Take the forbidden gap of Ag₂MnSnS₄ to be 2.0 eV.

The accepted value for the forbidden gap of ZnAl₂S₄ is about 3.42 eV.